compound & method & heat capacity [J/(mol K)] \\
\hline
Mn2SiO4 (300 K) & experiment & 134 \\
AlAs (298 K) & experiment & 43.21 \\
P (crystalline) & experiment & 22.5 \\
Al2O3 (R-3c, sapphire, tabulated as constant-volume specific heat, 300 K) & experiment & 79.5 \\
Bi (mean value, about room temperature to 100 C) & experiment & 26.2 \\
Cr (high-density electrodeposit from fused salt) & experiment & 23.3 \\
SiO2 (amorphous, fused silica, at 273 or 293 K) & experiment & 45.9 \\
MnS (Fm-3m, alabandite (B1), 298 K) & experiment & 50 \\
CsF (298 K) & experiment & 52 \\
Ge (298 K) & experiment & 23.38 \\
As (α (grey), 298.15 K) & experiment & 24.64 \\
Mg2Si (mean over 17-100 C, 290 to 373 K) & experiment & 70.29 \\
PbCl2 (273 K) & experiment & 75.6 \\
Ho (hexagonal, 273 K) & experiment & 27 \\
MnCO3 (rhodochrosite, 298 K) & experiment & 81.5 \\
PuF4 (298 K) & experiment & 116.19 \\
CuBr (298 K) & experiment & 54.77 \\
GaSb (cubic, 300 K) & experiment & 47.8 \\
MnSO4 (Cmcm, orthorhombic, 298 K) & experiment & 100 \\
Li2TiO3 (A, 298 K) & experiment & 109.65 \\
CsCl (300 K) & experiment & 52.48 \\
Mn (298 K) & experiment & 26.3 \\
Ca3(PO4)2 (β, low-temperature form, 298 K) & experiment & 227.82 \\
Ir (Fm-3m, fcc) & experiment & 25.9 \\